{"formula": "NaCu2(SO4)2(OH)(H2O) (at 589 nm, natrochalcite, greatest principal value)", "source": "measured", "refractive index": 1.714}